Values from experiment

compound	bulk modulus (measured) [GPa]
La (298 K)	27.85
FeO (Fm-3m, NaCl type)	153
NbO2 (adiabatic, 298 K)	236
KBr (Fm-3m, NaCl structure, 298 K)	15.39
Sm4Bi3 (I-43d, polycrystal, anti-Th3P4 type, Murnaghan fit below the valence transition pressure, 298 K)	52.3
HgIn2Te4 (I-42m, defect stannite, 77 K)	29.9
Al5SiO9.5 (Pbam, mullite, derived from single-crystal elastic constants, 298 K)	169.4
Cu (500 K)	125.2
Ga (298 K)	57
Si	99.2
PbTe (8-coordinate, high-pressure phase)	38.1
Mg2SiO4 (wadsleyite)	174
Al (300 K)	72.5
I8Si44.5I1.5 (298 K)	95
Mg (298 K)	33.24
TiC	240.1
Mn8S2Be6Si6O24 (helvite)	111
LiF (Fm-3m, NaCl structure, adiabatic, 298 K)	67.1
CoO (polycrystal, cubic, 293 K)	185
BaF2 (Fm-3m, fluorite, adiabatic, from single-crystal constants, 295 K)	55.52
Hg2Cl2 (tetragonal, adiabatic, Hill average from single-crystal elastic constants, 298 K)	20.94
Xe (Fm-3m, fcc, adiabatic, 0 K)	3.7
Al72Pd19.5Mn8.5 (icosahedral quasicrystal)	122
TiO2 (isothermal, Birch-Murnaghan fit with K' fixed at 4.0)	203